Values from experiment

When Au (Drude fit to measurements, epsilon infinity taken as 1) is measured, the plasma energy is 9.02 eV.

Researchers measured Cu (free-electron part, using optical mass) and found that its plasma energy is 9.3 eV.

Researchers measured Cu (Drude fit to measurements, epsilon infinity taken as 1) and found that its plasma energy is 7.39 eV.

When K0.3MoO3 (along b) is measured, the plasma energy is 2.7 eV.